Measured properties

- CsMnBr3 (P63/mmc, antiferromagnetic chains along c, three-dimensionally ordered below 8.3 K): magnetic order (experimental) antiferromagnetic
- MnCO3 (canted spins, weak ferromagnetism): magnetic order (experimental) antiferromagnetic
- PrBa2Cu3O7 (Pmmm, powder, orthorhombic, Pr moments; oxygen partly redistributed to O(5) site, for Pr): magnetic order (experimental) antiferromagnetic
- Pb2Sr2TbCu3O8 (Tb sublattice, quasi 2-D and 3-D components): magnetic order (experimental) antiferromagnetic